Reported measurements

- Y3Al5O12 (Ia-3d, garnet, 300 K): elastic constant C11 (measured) 314 GPa
- Al: elastic constant C11 (measured) 116 GPa
- Co (hexagonal, adiabatic, 298 K): elastic constant C11 (measured) 307 GPa
- Ge (300 K): elastic constant C11 (measured) 128 GPa
- Ti0.9064Cr0.0936 (bcc, brine quenched): elastic constant C11 (measured) 133 GPa
- H2O (ice, adiabatic, artificial ice, 257 K): elastic constant C11 (measured) 14 GPa
- ZnS (cubic): elastic constant C11 (measured) 107 GPa
- Zn (hexagonal, adiabatic, 295 K): elastic constant C11 (measured) 164 GPa
- LiF (100 K): elastic constant C11 (measured) 121 GPa
- PbMoO4 (tetragonal): elastic constant C11 (measured) 109 GPa
- Al (adiabatic, 373 K): elastic constant C11 (measured) 108 GPa
- Fe (Im-3m, bcc, 298 K): elastic constant C11 (measured) 237 GPa
- Bi12GeO20 (cubic, 298 K): elastic constant C11 (measured) 125 GPa
- Cd: elastic constant C11 (measured) 116 GPa
- Re (hexagonal, 298 K): elastic constant C11 (measured) 612 GPa
- CsBr (Pm-3m, CsCl structure, adiabatic, 298 K): elastic constant C11 (measured) 31 GPa
- PbTe (altaite, 298 K): elastic constant C11 (measured) 108 GPa
- AlAs (F-43m, zinc blende, 300 K): elastic constant C11 (measured) 119 GPa
- Cr (cubic, 298 K): elastic constant C11 (measured) 340 GPa
- Mg (hexagonal): elastic constant C11 (measured) 60 GPa
- Fe (Im-3m, α, adiabatic, 300 K): elastic constant C11 (measured) 233 GPa
- BaSO4 (barite, 298 K): elastic constant C11 (measured) 86 GPa
- Nb (bcc): elastic constant C11 (measured) 246 GPa
- SrO (Fm-3m, NaCl type, 298 K): elastic constant C11 (measured) 173 GPa
- Tl2Cd2(SO4)3 (P213, I (cubic)): elastic constant C11 (measured) 78 GPa
- NaBrO3: elastic constant C11 (measured) 57 GPa
- Al (fcc): elastic constant C11 (measured) 107 GPa
- Sn (tetragonal, adiabatic, 468 K): elastic constant C11 (measured) 76 GPa
- In (bct, 300 K): elastic constant C11 (measured) 45 GPa
- Mg2SiO4 (α): elastic constant C11 (measured) 328 GPa
- EuSe (Fm-3m, cubic, 77 K): elastic constant C11 (measured) 116 GPa
- Ca3Al2Si3O12 (grossular garnet, 300 K): elastic constant C11 (measured) 319 GPa